| compound | activation energy of ionic conduction [eV], experimental |
|---|---|
| Bi1.56W0.22O3 (for O) | 0.59 |
| TlBr (polycrystal, 568 to 693 K) | 1.1 |
| NH4Cl (solid, 313 to 443 K) | 1.15 |
| CsBr (Pm-3m, CsCl structure, 748 to 863 K) | 1.44 |
| Na2CuP1.5As0.5O7 (C2/c, ceramic, β-Na2CuP2O7 type, 88% dense, for Na) | 0.6 |
| NaCl (low-temperature region, specimen-dependent, first specimen, for Na) | 0.99099 |
| Ba3Ca1.18Nb1.82O8.73 (complex perovskite, oxide-ion part of the total conductivity, for O) | 0.54 |
| KBr (from fit of sigma times T, for Br, 573 to 973 K) | 2.21 |
| CaF2 (from sigma T fit, 833 to 1273 K) | 2.04 |
| Cu2HgI4 (powder, α, pressed powder, 340 to 353 K) | 0.59 |
| Ag2Hg0.25S0.5I1.5 (for Ag) | 0.14 |
| MgO (Fm-3m, rock salt, partial Mg-ion conductivity, for Mg, 1373 to 1578 K) | 2.2 |
| NaI (extrinsic, low-temperature range, 443 to 623 K) | 0.6 |
| AgI (β, from fit of sigma, along a, 293 to 363 K) | 0.4 |
| Na3Zr2Si2PO12 (R-3c, rhombohedral NASICON, above transition near 147 C, for Na) | 0.21 |
| AgI (Im-3m, α, for Ag) | 0.05 |